| compound | transverse speed of sound [km/s], lab-measured |
|---|---|
| Pb (cubic, 0 K) | 0.968 |
| BaF2 (Fm-3m, fluorite, Hill average, 298 K) | 2.284 |
| CaMg(CO3)2 (dolomite) | 3.96 |
| ZnO | 2.95 |
| InAs (polarised along [1-10], along [110], 293 K) | 1.83 |
| Pt (isotropic solid, 293 K) | 1.67 |
| AgCl (Fm-3m, rock salt, Hill average of single-crystal constants, 300 K) | 1.206 |
| LiTaO3 (polarised along [100], along [010], 293 K) | 3.529 |
| GdAlO3 (polycrystal, perovskite structure) | 4.01 |
| Si3N4 (P63/m, ceramic, β, textured, hot-pressed with 2.5% MgO; polarised perpendicular to pressing axis, along perpendicular to hot-pressing axis) | 6.366 |
| K0.5Rb0.5Cl (Fm-3m, rock salt, Hill average from single-crystal constants, 300 K) | 1.851 |
| Na2Al2Si3O10(H2O)2 (natrolite, displacement along [001], along [100]) | 3.26 |
| KAl3Si3O10(OH)2 (muscovite, fastest shear wave, along [010]) | 5.01 |
| CdTe (cubic, polarised along [1-10], along [110], 293 K) | 1.2 |
| MgSiO3 (R-3, ilmenite, isotropic average from elastic moduli, 298 K) | 5.89 |
| Mn1.62Fe1.38Al2Si3O12 (Ia-3d, garnet, displacement [001], along [110]) | 4.723 |